Laboratory data

Fe2O3 (at 671 nm, haematite, in the basal plane) | lab-measured | refractive index 3.01